Task: give the experimental result for AsCl3 (for As-Cl).
Answer: bond length 2.2 Å

Task: give the experimental result for HfO2 (monoclinic, bond IIa of HfO7 polyhedron, for Hf-O).
Answer: bond length 2.2 Å

Task: give the experimental result for Ar (fcc, low temperature, for Ar-Ar).
Answer: bond length 3.8 Å

Q: What bond length has been measured for Er2Ge2O7 (P41212, shortest listed, Ge-O(2), for Ge-O)?
A: 1.7 Å.

Task: give the experimental result for BaTiO3 (tetragonal, shortest of the Ti-O bonds, for Ti-O, along c).
Answer: bond length 1.8 Å

Q: What bond length has been measured for K8Nb7P7O39 (P-1, shortest at P1 site, average structure of modulated phase, for P-O, 293 K)?
A: 1.5 Å.

Task: give the experimental result for YBa2Cu3O6.81 (Pmmm, orthorhombic, Ba-O(1) bond, for Ba-O).
Answer: bond length 2.7 Å

Q: What bond length has been measured for CoSiO3 (orthopyroxene, mean of six, M1 site, for Co-O)?
A: 2.1 Å.

Q: What bond length has been measured for Li2Te (Fm-3m, fluorite type, for Li-Te)?
A: 2.8 Å.

Q: What bond length has been measured for PtO2 (rutile type, other two of the six M-X bonds, for Pt-O)?
A: 2 Å.

Task: give the experimental result for LaFe0.95Zr0.05O3 (Pnma, powder, orthorhombic perovskite, shortest of three Fe/Zr-O distances, for Fe-O, 298 K).
Answer: bond length 1.9 Å

Q: What bond length has been measured for SrPt(CN)4(H2O)3 (intrachain Pt-Pt spacing, for Pt-Pt)?
A: 3.1 Å.

Task: give the experimental result for Bi20Ni6O38 (I23, powder, gamma-Bi2O3 type, tetrahedral 2a site, for Ni-O).
Answer: bond length 1.9 Å

Task: give the experimental result for Fe85.5P14.5 (amorphous, for Fe-Fe).
Answer: bond length 2.6 Å

Task: give the experimental result for MnWO4 (P2/c, huebnerite, shortest of three distances, for W-O).
Answer: bond length 1.8 Å

Q: What bond length has been measured for CuCl2(H2O)2 (for O-H, 298 K)?
A: 0.95 Å.